Table 7. Band gap of some solids
Material	E_g (eV)
Cu2HgSnSe4	0.17
SnSe0.8Te0.2	0.6